Measured properties

When CaFeTi2O6 (P42/nmc, ordered perovskite, tetragonal, 84 K) is measured, the unit cell is a = 7.51 Å, c = 7.54 Å.
Researchers measured KF (Fm-3m, rock-salt, 298 K) and found that its unit cell is a = 5.35 Å.
When NiAsS (P213, gersdorffite) is measured, the unit cell is a = 5.719 Å.
When NaFeBa2Ce2Ti2(Si4O12)2O2(OH)(H2O) (orthojoaquinite-(Ce)) is measured, the unit cell is a = 10.48 Å, b = 9.66 Å, c = 22.26 Å.
When MnZn3 (Pm-3m, α, L1_2, below 320 C) is measured, the unit cell is a = 3.86 Å.
When HfC0.97 (Fm-3m, NaCl type) is measured, the unit cell is a = 4.639 Å.
Researchers measured Pb5Bi12Se23 (monoclinic) and found that its unit cell is c = 21.492 Å.
When Rb2FeF5 (298 K) is measured, the unit cell is a = 7.535 Å, b = 5.785 Å, c = 11.983 Å.